Experimental results

## Pt (near room temperature, 298 K)
Measured results
resistivity: 9.85 μΩ cm

## Cu (polycrystal, annealed commercial-purity wire, 100% conductivity standard, 293 K)
Measured results
resistivity: 1.7241 μΩ cm

## Fe (printed as conductivity, pure iron)
Measured results
resistivity: 10 μΩ cm

## Pt0.823Ru0.177 (formula converted from nominal weight percent)
Measured results
resistivity: 43 μΩ cm

## Ni3Al (500 K)
Measured results
resistivity: 44.75 μΩ cm

## Ni
Measured results
resistivity: 7.06 μΩ cm

## Fe (purified iron, impurities below 0.05%)
Measured results
resistivity: 10 μΩ cm

## U (293 K)
Measured results
resistivity: 28.7 μΩ cm

## Co (273 K)
Measured results
resistivity: 5.68 μΩ cm

## Er (77 K)
Measured results
resistivity: 43 μΩ cm

## Cu0.046Ni0.954 (polycrystal, 400 K)
Measured results
resistivity: 18.78 μΩ cm

## Pb (ideal, residual resistivity subtracted, 273 K)
Measured results
resistivity: 19.2 μΩ cm

## Zn (hcp)
Measured results
resistivity: 5.5 μΩ cm

## HfB2 (1300 K)
Measured results
resistivity: 45.8 μΩ cm

## Be (hexagonal)
Measured results
resistivity: 4 μΩ cm

## Bi2Sr2Ca7Cu8O20 (film, 2278, approximate, underdoped single-crystal film, ozone annealed, oxygen content 20+x, 300 K)
Measured results
resistivity: 600 μΩ cm

## Fe (intrinsic, at ice point, 273 K)
Measured results
resistivity: 8.7 μΩ cm

## Ca60Al40 (amorphous, metallic glass, approximate)
Measured results
resistivity: 330 μΩ cm

## Li (150 K)
Measured results
resistivity: 3.72 μΩ cm

## Au0.6837Pd0.3163 (273 K)
Measured results
resistivity: 12.75 μΩ cm

## Ni0.777Fe0.223 (Permalloy, composition taken as weight percent, 293 K)
Measured results
resistivity: 16 μΩ cm

## Ag0.397Pd0.603 (nominal composition, converted from wt%)
Measured results
resistivity: 43 μΩ cm

## ZrSi (298 K)
Measured results
resistivity: 49 μΩ cm

## Eu (298 K)
Measured results
resistivity: 90 μΩ cm